composition & method & vacancy migration energy [eV] \\
\hline
Au (monovacancy, from analysis of self-diffusion and equilibrium data) & experiment & 0.89 \\
CdF2 (for F) & experiment & 0.45 \\
Au (polycrystal, slowly quenched wire, first-order annealing stage at 110-200 C) & experiment & 0.8 \\
Pt (single vacancy; self-diffusion activation energy minus vacancy formation energy) & experiment & 1.56 \\
NaCl (from extrinsic region, CdCl2-doped, for Na) & experiment & 0.8 \\
PbCl2 (anion vacancy, migration enthalpy, for Cl) & experiment & 0.35 \\
LiFePO4 (Si-doped, for Li, along a) & experiment & 0.9 \\
KCl (free vacancy, for K) & experiment & 0.72 \\
KCl (empty anion vacancy, no trapped electron, for Cl) & experiment & 0.7 \\
Se (derived from tracer self-diffusion, along c) & experiment & 0.5 \\
NaF (cation vacancy, for Na) & experiment & 0.95 \\
Si (one of two values, depending on vacancy charge state (Fermi level); electron-irradiated, 80 to 100 K) & experiment & 0.18 \\
BaF2 (Fm-3m, fluorite, anion vacancy motion enthalpy, for F) & experiment & 0.6 \\
LiI (positive ion vacancy, for Li) & experiment & 0.38 \\
LiF (bound vacancy, enthalpy, for Li) & experiment & 0.66 \\
LiF (cation vacancy, for Li) & experiment & 0.7 \\
KI (for K) & experiment & 0.72 \\
LiF (free vacancy, enthalpy, for Li) & experiment & 0.75 \\
KBr (for K, 713 to 953 K) & experiment & 0.66 \\
V (bcc) & experiment & 0.5 \\
AgCl (for Ag) & experiment & 0.2819 \\
KCl (doped material, for K) & experiment & 0.74 \\
KI (for I) & experiment & 1.3 \\
KI (cation vacancy, for K) & experiment & 0.72 \\
Al (Fm-3m, fcc, monovacancy) & experiment & 0.65 \\
Si (n-type, negatively charged vacancy) & experiment & 0.18 \\
CdO (for O, 903 to 1123 K) & experiment & 2.7 \\
PbFCl (for F) & experiment & 0.53 \\
Si (depends on vacancy charge state; higher of two values, for Si) & experiment & 0.33 \\
SiC (P63mc, 4H, annealed ion-implanted samples, for C, along a) & experiment & 3.6 \\